Experimental results

According to lab measurements, H2O (hexagonal ice) has a density of 0.917 g/cm³. According to lab measurements, K2Cr2O7 (lopezite) has a density of 2.68 g/cm³. In the laboratory, OsP2 (Pnnm, loellingite, 298 K) shows a density of 9.531 g/cm³. In the laboratory, FeO (wustite) shows a density of 5.88 g/cm³. In the laboratory, MgO (Fm-3m, rock salt, bulk density, 300 K) shows a density of 3.583 g/cm³. According to lab measurements, ICl (α, 273 K) has a density of 3.86 g/cm³. In the laboratory, PbCO3 (cerussite) shows a density of 6.5 g/cm³. According to lab measurements, MgFe(SO4)2(OH)(H2O)7 (P21/c, botryogen) has a density of 2.113 g/cm³. In the laboratory, Sc (α, 293 K) shows a density of 2.99 g/cm³. In the laboratory, K (Im-3m, bcc, solid just below melting point, approximate, 335 K) shows a density of 0.85 g/cm³. According to lab measurements, Pt(NH3)2Cl4 (trans) has a density of 3.3 g/cm³. In the laboratory, CuSCN shows a density of 2.84 g/cm³.